Fe (α (bcc), for Fe) by measurement -> activation energy of diffusion 2.9 eV
SiO2 (amorphous, film, ion implanted, O2/H2O ambient, diffusion toward surface, for Sb) by measurement -> activation energy of diffusion 2.2 eV
Si (interstitial mechanism, for Au) by measurement -> activation energy of diffusion 0.38 eV
U (γ, for H, 1023 to 1273 K) by measurement -> activation energy of diffusion 0.49 eV
Si (intrinsic (low dopant concentration), for As) by measurement -> activation energy of diffusion 4.1 eV
HPF6(H2O)6 (Im-3m, clathrate structure VII, long-range proton diffusion, approximate value, ideal hydration number, for H, 230 to 298 K) by measurement -> activation energy of diffusion 0.19 eV
Zn (basal-plane jump component only, extracted from total, for Zn, in the basal plane) by measurement -> activation energy of diffusion 1 eV
Si (for B) by measurement -> activation energy of diffusion 3.4 eV